By experiment, one obtains for LaLi(PO3)4 (type I) a unit cell of a = 16.53 Å, b = 7.08 Å, c = 9.88 Å.
By experiment, one obtains for KN3 (I4/mcm, tetragonal, 298 K) a unit cell of a = 6.09 Å, c = 7.06 Å.
Measurements on Nb0.66Ir0.34 (P42/mnm, σ-phase) yield a unit cell of a = 9.89 Å, c = 5.07 Å.
Measurements on Hg4GeS6 (low-temperature monoclinic) yield a unit cell of c = 12.35 Å.